{"formula": "Ni (chemical diffusion, 0-0.9 at% Ti, for Ti, 1373 to 1573 K)", "source": "measured", "activation energy of diffusion [kcal/mol]": 61}
{"formula": "Pb0.13Tl0.87 (for Tl, 479 to 594 K)", "source": "measured", "activation energy of diffusion [kcal/mol]": 26}
{"formula": "Mg (for He, 673 to 848 K)", "source": "measured", "activation energy of diffusion [kcal/mol]": 36}
{"formula": "Ag (bulk lattice self-diffusion, for Ag)", "source": "measured", "activation energy of diffusion [kcal/mol]": 45}
{"formula": "NaCl (extrinsic region, for Na)", "source": "measured", "activation energy of diffusion [kcal/mol]": 18}
{"formula": "Nb (polycrystal, for N, 423 to 573 K)", "source": "measured", "activation energy of diffusion [kcal/mol]": 35}
{"formula": "Au0.495Cd0.505 (for Cd, 713 to 823 K)", "source": "measured", "activation energy of diffusion [kcal/mol]": 29}
{"formula": "Cu2O (polycrystal, for Zn, 873 to 1173 K)", "source": "measured", "activation energy of diffusion [kcal/mol]": 9}